The band gap of ZrIr2 is 0 eV, as it is metallic.

LaIr5 is metallic, so its band gap is 0 eV.